## PrN (Fm-3m, NaCl type)
Measured results
unit cell: a = 5.155 Å

## Mg10Si3O14(OH)4 (superhydrous phase B, 300 K)
Measured results
unit cell: b = 13.995 Å

## ScNiSi (Co2Si type)
Measured results
unit cell: a = 6.38 Å, b = 4.02 Å, c = 6.93 Å

## La1.5Sr0.5Ca0.7Y0.3Cu2O6 (I4/mmm, ceramic, 326 structure, tetragonal, nominal composition, O2-HIP annealed)
Measured results
unit cell: a = 3.823 Å, c = 19.549 Å

## BaCO3 (orthorhombic, 923 K)
Measured results
unit cell: a = 5.27 Å, b = 9.05 Å

## Cs4Ni(N3)6(H2O)2
Measured results
unit cell: a = 6.995 Å, b = 11.162 Å, c = 12.489 Å

## GaHf
Measured results
unit cell: a = 9.171 Å, b = 8.503 Å, c = 5.648 Å

## Mg1.1333Fe1.8V0.0667O4 (Fd-3m, ceramic, spinel, quenched from 900 C)
Measured results
unit cell: a = 8.377 Å

## Ti0.667Al0.333 (P63/mmc, α2)
Measured results
unit cell: a = 5.776 Å, c = 4.635 Å

## ZnS (P63mc, wurtzite, 300 K)
Measured results
unit cell: a = 3.811 Å, c = 6.234 Å

## Zr3S4 (Fd-3m, NaCl type superstructure)
Measured results
unit cell: a = 10.25 Å

## TaTe4 (tetragonal)
Measured results
unit cell: a = 13.028 Å, c = 20.427 Å

## TiC0.76 (Fm-3m, B1, 300 K)
Measured results
unit cell: a = 4.33 Å

## Fe54Cr46 (σ, tetragonal)
Measured results
unit cell: a = 8.799 Å, c = 4.544 Å

## LaCo0.4Fe0.6O3 (powder, orthorhombic perovskite)
Measured results
unit cell: a = 5.468 Å, b = 5.508 Å, c = 7.744 Å

## Ca4Ce6(SiO4)6(OH)2 (P63/m, apatite)
Measured results
unit cell: a = 9.61 Å, c = 7.09 Å